Laboratory data

Researchers measured KNiF3 (perovskite, at dilute 111mCd impurity nucleus, for Cd) and found that its hyperfine field is 105.6 kOe.
Researchers measured ErFeO3 (distorted perovskite, extrapolated to 0 K, for Fe, 0 K) and found that its hyperfine field is 546 kOe.
When Co (hcp, for Co, 0 K) is measured, the hyperfine field is 226 kOe.
Researchers measured Co0.1Fe0.9Cr2S4 (Fd-3m, cubic spinel, tetrahedral 8a site, for Fe, 12 K) and found that its hyperfine field is 173 kOe.
Researchers measured Co (film, at dilute 57Fe probe nuclei from implanted 57Co in Co film, for Fe, 298 K) and found that its hyperfine field is 318 kOe.
When HgCr2S4 (Fd-3m, polycrystal, spinel, isotropic part, for Hg, 4.2 K) is measured, the hyperfine field is 524 kOe.
Researchers measured Fe16N2 (α'', one of three Fe subspectra, for Fe) and found that its hyperfine field is 297 kOe.
Researchers measured Fe79P5B16 (amorphous, average over field distribution, for Fe, 300 K) and found that its hyperfine field is 255 kOe.
Researchers measured Co (at dilute implanted 175Lu impurity in the host, for Lu, 300 K) and found that its hyperfine field is 392 kOe.
When Cu2MnAl (for Mn, 0 K) is measured, the hyperfine field is 215.6 kOe.
When Rh2MnGe (Fm-3m, L2_1 Heusler, dilute Sn impurity, for Sn, 0 K) is measured, the hyperfine field is 47 kOe.
Researchers measured Fe3O4 (magnetite, tetrahedral A site, Fe3+, above Verwey transition, approximate, for Fe) and found that its hyperfine field is 500 kOe.
When Y3Fe5O12 (high-pressure phase, dodecahedral site, for Fe, 4.2 K) is measured, the hyperfine field is 491 kOe.
When PdMnSb (Sb site, for Sb, 100 K) is measured, the hyperfine field is 302 kOe.
When Pt0.03Fe0.97 (for Pt, 4.2 K) is measured, the hyperfine field is 1260 kOe.
When Fe3Si (body-centre (B) site, 8 Fe nearest neighbours, for Fe) is measured, the hyperfine field is 310 kOe.
When Fe3O4 (B sites, averaged Fe(II)/Fe(III), for Fe, 300 K) is measured, the hyperfine field is 450 kOe.
Researchers measured Bi0.5La0.5FeO3 (powder, for Fe, 298 K) and found that its hyperfine field is 513 kOe.
When La0.5Ca0.5MnO3 (Sn-doped on Mn site, ferromagnetic component, zero field, for Sn, 4.2 K) is measured, the hyperfine field is 249 kOe.
When Th2Fe17 (18f site average, for Fe, 85 K) is measured, the hyperfine field is 256 kOe.
When CuCr2Te4 (Fd-3m, spinel, for Cr, 1.4 K) is measured, the hyperfine field is 151.1 kOe.
Researchers measured Fe2O3 (α, for Fe, 83 K) and found that its hyperfine field is 542 kOe.
Researchers measured Fe4N (face-centre Fe_B site, unresolved average, for Fe, 298 K) and found that its hyperfine field is 215 kOe.
When Au0.843Fe0.157 (approximate average, infinite-cluster subspectrum, as-quenched, for Fe, 62 K) is measured, the hyperfine field is 192 kOe.
When EuAu5 (extrapolated to 0 K, for Eu) is measured, the hyperfine field is 274 kOe.
Researchers measured Ho0.19Lu0.81 (low temperature, in 37.2 kOe applied field, for Ho) and found that its hyperfine field is 5041 kOe.
When Ni (Co impurity in Ni host, for Co, 295 K) is measured, the hyperfine field is 110.5 kOe.
When CaFe4O7 (polycrystal, for Fe, 77 K) is measured, the hyperfine field is 480 kOe.
Researchers measured Fe3C (cementite, cementite phase within cast iron, for Fe) and found that its hyperfine field is 208 kOe.
When La0.5Ca0.5Mn0.99Sn0.01O3 (transferred field at Sn on Mn site, ferromagnetic phase component, just below its disappearance, for Sn, 230 K) is measured, the hyperfine field is 142 kOe.
When NiO (at 61Ni, for Ni, 4.2 K) is measured, the hyperfine field is 98 kOe.
Researchers measured Fe2O3 (hematite, for Fe, 298 K) and found that its hyperfine field is 523 kOe.